Reported measurements

By experiment, one obtains for Fe2B (polycrystal, phase in multiphase ribbon annealed at 700 C, for Fe, 298 K) a hyperfine field of 22 T.

By experiment, one obtains for Fe3S4 (greigite, octahedral Fe(II)Fe(III) site, for Fe, 300 K) a hyperfine field of 31.3 T.

By experiment, one obtains for Fe (dilute Co impurity in Fe host, for Co) a hyperfine field of 28.6 T.

Measurements on Sr0.7Nd0.3Fe11.7Co0.3O19 (P63/mmc, powder, magnetoplumbite, 4f1 site, for Fe, 298 K) yield a hyperfine field of 48.9 T.

Measurements on Fe0.89S (pyrrhotite, octahedral Fe2+, 23% component, for Fe, 285 K) yield a hyperfine field of 23.1 T.

By experiment, one obtains for Fe0.68Al0.17Si0.15 (powder, bcc disordered, mean of distribution, mechanically alloyed 24 h, nanocrystalline, for Fe) a hyperfine field of 19.2 T.

Measurements on Y1.5Gd1.5Al0.2Cr0.2Fe4.6O12 (Ia-3d, powder, garnet, tetrahedral (d) site, for Fe, 298 K) yield a hyperfine field of 39 T.

Measurements on (Fe0.9Ni0.1)4N (Pm-3m, powder, γ' perovskite-type, FeII site, for Fe, 4.2 K) yield a hyperfine field of 24.5 T.

By experiment, one obtains for Ca2AlFeO5 (powder, brownmillerite, site 2 (smaller field), for Fe, 77 K) a hyperfine field of 45.11 T.

Measurements on GdZn (dilute 119Sn impurity in host, for Sn, 5 K) yield a hyperfine field of 36.6 T.

Measurements on Tm3Fe5O12 (amorphous, film, tetrahedral d site, sputtered, broad field distribution, for Fe) yield a hyperfine field of 43 T.

By experiment, one obtains for Pr2Fe17 (R-3m, Th2Zn17 type, weighted average over Fe sites, for Fe, 225 K) a hyperfine field of 21.4 T.

Measurements on Dy(Fe0.7Co0.3)2 (Fd-3m, C15 Laves, average over Fe sites, for Fe, 4.2 K) yield a hyperfine field of 24.93 T.

Measurements on KFe3(SO4)2(OH)6 (jarosite, for Fe, 4.2 K) yield a hyperfine field of 49.2 T.

By experiment, one obtains for Fe (film, fct, 7 monolayers on Cu(001), peak of field distribution, for Fe, 160 K) a hyperfine field of 31 T.

Measurements on Fe87B5Sc8 (amorphous, average of field distribution, for Fe, 4.2 K) yield a hyperfine field of 25.4 T.

By experiment, one obtains for Ta0.8Fe0.2S3 (monoclinic, chain I site, field-induced, in 2.0 T applied field, for Fe, 4.2 K) a hyperfine field of 0.95 T.

By experiment, one obtains for Gd2Co14B (16k1 site, for Co, 4.2 K) a hyperfine field of 14.17 T.

By experiment, one obtains for Fe2.12Mg0.81O4 (powder, maghemite, octahedral B site, for Fe, 20 K) a hyperfine field of 52.6 T.

Measurements on Fe3O4 (powder, magnetite, lower-field sextet, minor phase in natural hematite, for Fe, 298 K) yield a hyperfine field of 46 T.

By experiment, one obtains for Yb2Cu2O5 (powder, higher-field Yb site, for Yb, 4.5 K) a hyperfine field of 147 T.

By experiment, one obtains for La0.38Eu0.29Ca0.33MnO3 (Pnma, polycrystal, orthorhombic Pbnm, transferred field at Eu site, for Eu, 18 K) a hyperfine field of 3.5 T.

By experiment, one obtains for ErFe4B (2c site, for Fe, 298 K) a hyperfine field of 22.88 T.

By experiment, one obtains for Fe (dilute Xe-131m impurity implanted in Fe, high-field substitutional site, two-component fit, for Xe) a hyperfine field of 151 T.